When ZnO ((11-20) face, O2 plasma treated; ideality factor 1.5, with Ag) is measured, the Schottky barrier for electrons is 0.84 eV.
Researchers measured Si (n-type Si, about 0.5 ohm cm, with Au) and found that its Schottky barrier for electrons is 0.82 eV.
When SiC (P63mc, 4H, multilayer graphene contact, exfoliated from HOPG, with C) is measured, the Schottky barrier for electrons is 0.8 eV.
When ZnO ((0001) face, O-terminated, n-type, with Au) is measured, the Schottky barrier for electrons is 0.81 eV.
When GaAs ((100) face, n-type, with Pd) is measured, the Schottky barrier for electrons is 0.91 eV.
When SiO2 (metal Fermi level to SiO2 conduction band edge, MOS structure, with Au) is measured, the Schottky barrier for electrons is 4.1 eV.
When Si ((111) face, intimate contact on vacuum-cleaved surface, with Ni) is measured, the Schottky barrier for electrons is 0.74 eV.
Researchers measured ZnO (nonpolar face, vacuum-cleaved, with Cu) and found that its Schottky barrier for electrons is 0.45 eV.
Researchers measured Si (n-type, approximate, platinum silicide contact formed by heat treatment, with Pt) and found that its Schottky barrier for electrons is 0.85 eV.
Researchers measured SiC (P63mc, (0001) face, 1e+16 carriers per cm³, 6H, as-deposited epitaxial Ti contact, with Ti, 298 K) and found that its Schottky barrier for electrons is 0.88 eV.
Researchers measured GaAs (contact codeposited in UHV, with CoGa) and found that its Schottky barrier for electrons is 0.76 eV.
When ZnO ((0001) face, organic clean, air-exposed, ideality factor 1.1, with Pt) is measured, the Schottky barrier for electrons is 0.96 eV.
Researchers measured Si (n-type Si, with PtSi) and found that its Schottky barrier for electrons is 0.84 eV.
Researchers measured GaAs ((100) face, n-type, 3 A Te interlayer, with Al) and found that its Schottky barrier for electrons is 0.53 eV.
When SiC (F-43m, film, (100) face, 3C, unintentionally doped n-type, with Au) is measured, the Schottky barrier for electrons is 1.11 eV.
When GaAs (e-beam contact, annealed at 450 C, heavily doped n-type, with Ta, 298 K) is measured, the Schottky barrier for electrons is 0.975 eV.